Reported measurements

composition	Debye temperature (experimental) [K]
H2 (solid, solid parahydrogen)	116
Ir (low temperature limit)	420
Tl (P63/mmc, hcp, low-temperature limit (0 K), calorimetric)	78.5
Be (elastic)	1367
Tl (295 K)	94
RbCl (Fm-3m, NaCl structure, near 0 K, calorimetric, 0 K)	165
SiC	1079
EuOs4Sb12 (Im-3, filled skutterudite, fitted together with an Einstein mode, calorimetric)	304
KI	162
PbTe (powder, average of cation and anion sublattice values from atomic displacements, diffraction)	135.9
FeS2 (cubic, for T near half the Debye temperature, calorimetric)	630
K (Debye fit to heat capacity where Cv is about half the Dulong-Petit value, calorimetric)	100
Pb (mostly from low-temperature calorimetry)	105
Os (low-temperature limit, calorimetric, 0 K)	500
Nb (measured at about half the Debye temperature)	275
VB2 (calorimetric)	850
Y2O3 (Ia-3, approximate)	460
CeCo3B2 (calorimetric)	278
Bi2Sr2Ca2Cu3O10 (calorimetric)	260
Zn (P63/mmc, hcp, from low-temperature specific heat, calorimetric)	316
Cr (from heat capacity near half the Debye temperature, calorimetric)	430
Nb0.63Ir0.37	384
Sr (limit T to 0 K, calorimetric)	147
Ag (Debye fit to specific heat over the temperature range, calorimetric, 35 to 873 K)	215